{"formula": "KCr(SO4)2(H2O)12 (cooled quickly in helium gas, 2 K)", "source": "measured", "thermal conductivity [W/(cm K)]": 0.028}
{"formula": "ZrC (from measured diffusivity and specific heat, 1773 K)", "source": "measured", "thermal conductivity [W/(cm K)]": 0.42}
{"formula": "Fe (high-purity, 600 K)", "source": "measured", "thermal conductivity [W/(cm K)]": 0.55}
{"formula": "Cu (80 K)", "source": "measured", "thermal conductivity [W/(cm K)]": 5.7}
{"formula": "Y3Fe5O12 (specimen cross-section 2.31 mm2, along [321], 4.3 K)", "source": "measured", "thermal conductivity [W/(cm K)]": 0.043}
{"formula": "SiO2 (quartz, along c, 83 K)", "source": "measured", "thermal conductivity [W/(cm K)]": 0.5}
{"formula": "W (purity at least 99.9%, 1 K)", "source": "measured", "thermal conductivity [W/(cm K)]": 14}
{"formula": "AgBr (cast rod, 308.2 K)", "source": "measured", "thermal conductivity [W/(cm K)]": 0.009}
{"formula": "Ge (300 K)", "source": "measured", "thermal conductivity [W/(cm K)]": 0.6}
{"formula": "BN (ceramic, hexagonal, hot-pressed, 293 K)", "source": "measured", "thermal conductivity [W/(cm K)]": 0.2}
{"formula": "C (film, diamond, earlier lower-grade heat-sink film, approximate)", "source": "measured", "thermal conductivity [W/(cm K)]": 14}
{"formula": "Y3Fe5O12 (zero field, 1.26 mm2 cross-section, along [210], 2.6 K)", "source": "measured", "thermal conductivity [W/(cm K)]": 0.016}
{"formula": "CeO2", "source": "measured", "thermal conductivity [W/(cm K)]": 0.11}
{"formula": "S (orthorhombic, in the basal plane, 81 K)", "source": "measured", "thermal conductivity [W/(cm K)]": 0.0068}
{"formula": "Ho (provisional value, along c, 298.2 K)", "source": "measured", "thermal conductivity [W/(cm K)]": 0.22}
{"formula": "Al2O3 (ceramic, 99.5% alumina substrate)", "source": "measured", "thermal conductivity [W/(cm K)]": 0.3}
{"formula": "CeO2 (ceramic, sintered, density 6.20 g/cm3, 397.4 K)", "source": "measured", "thermal conductivity [W/(cm K)]": 0.096}
{"formula": "ZnO", "source": "measured", "thermal conductivity [W/(cm K)]": 1.1}
{"formula": "C (diamond, CVD single crystal, under 5 ppb N, 298 K)", "source": "measured", "thermal conductivity [W/(cm K)]": 22}
{"formula": "Cu (highly purified specimen, 100 K)", "source": "measured", "thermal conductivity [W/(cm K)]": 4.8}
{"formula": "GaAs (n-type, doping 1e17 cm-3)", "source": "measured", "thermal conductivity [W/(cm K)]": 0.5}
{"formula": "C (Fd-3m, diamond, synthetic type IIA, 36% C13 in feed methane, 298 K)", "source": "measured", "thermal conductivity [W/(cm K)]": 8.5}
{"formula": "Hg (solid, along c, 85 K)", "source": "measured", "thermal conductivity [W/(cm K)]": 0.4}
{"formula": "SiO2 (α, hexagonal, averaged over crystal directions, 180 K)", "source": "measured", "thermal conductivity [W/(cm K)]": 0.13}